Researchers measured TiO2 (film, 2p3/2, surface carrying Pt deposit (Pt/Ti 0.04), reduced in Ar at 550 C, for Ti) and found that its core-level binding energy is 458.8 eV.

When Si (2p, bulk, for Si) is measured, the core-level binding energy is 99.2 eV.

When V2O5 (2p3/2, for V) is measured, the core-level binding energy is 517.7 eV.

When La2O3 (3d5/2, oxide grown on metal, for La) is measured, the core-level binding energy is 835.3 eV.

When Si (Si 2p, for Si) is measured, the core-level binding energy is 99.5 eV.

When NaBr (3p1/2, for Br) is measured, the core-level binding energy is 188.9 eV.

Researchers measured ZnO (film, O 1s, thermal oxide on Zn crystal, for O) and found that its core-level binding energy is 529.8 eV.

Researchers measured TiN (Ti 2p3/2, C 1s = 284.6 eV, in Ti+BN heated at 1400 °C, for Ti) and found that its core-level binding energy is 455.5 eV.

When Cu3AsS4 (Pmn21, enargite, As 3d5/2, lower-energy of two fitted components, natural mineral surface, for As) is measured, the core-level binding energy is 42.3 eV.

When CuIn0.7Ga0.3Se2 (film, Se 3d5/2, relative to valence band maximum, Cu-poor surface, for Se) is measured, the core-level binding energy is 53.52 eV.

When Pr2O3 (1s, lattice oxide component, for O) is measured, the core-level binding energy is 528.7 eV.

When MnO2 (β, 2p3/2, for Mn) is measured, the core-level binding energy is 642 eV.

When Co(OH)2 (2p3/2, for Co) is measured, the core-level binding energy is 780.9 eV.

Researchers measured Cd (3d5/2, for Cd) and found that its core-level binding energy is 404.8 eV.

When ZrO2 (4s, for Zr) is measured, the core-level binding energy is 53 eV.

When FeS2 (Pa-3, pyrite, 2p3/2, unreacted electrode, for Fe) is measured, the core-level binding energy is 706.3 eV.